Values from experiment

Q: What Young's modulus has been measured for Mg (373 K)?
A: 44.8 GPa.

Q: What Young's modulus has been measured for CaZrO3 (ceramic)?
A: 180 GPa.

Task: give the experimental result for Ti (commercially pure, as cast, 298 K).
Answer: Young's modulus 116 GPa

Task: give the experimental result for Ir (dynamic loading, 293 K).
Answer: Young's modulus 527 GPa

Q: What Young's modulus has been measured for Si (along [111], 300 K)?
A: 186.5 GPa.

Q: What Young's modulus has been measured for SiC (α, whisker, tensile along its axis)?
A: 482 GPa.

Task: give the experimental result for Ca5(PO4)2SiO4 (ceramic, silicocarnotite, sintered bulk ceramic).
Answer: Young's modulus 80 GPa

Q: What Young's modulus has been measured for Cu (oxygen-free copper, commercial sheet)?
A: 118 GPa.

Task: give the experimental result for Bi (polycrystal, 298 K).
Answer: Young's modulus 34.13 GPa

Task: give the experimental result for BN (ceramic, hot-pressed, parallel orientation, 573 K).
Answer: Young's modulus 60.6 GPa

Task: give the experimental result for UO2 (ceramic).
Answer: Young's modulus 192 GPa

Q: What Young's modulus has been measured for Ti (polycrystal, annealed, longitudinal direction, 296 K)?
A: 120 GPa.

Task: give the experimental result for ThO2 (isotropic average from single-crystal elastic constants, 298 K).
Answer: Young's modulus 250 GPa

Task: give the experimental result for La2CuO4 (ceramic, corrected to zero porosity).
Answer: Young's modulus 152 GPa

Task: give the experimental result for C (Fd-3m, diamond, 298 K).
Answer: Young's modulus 1040 GPa

Task: give the experimental result for Fe (Im-3m, bcc, minimum over crystal directions, along [100]).
Answer: Young's modulus 125 GPa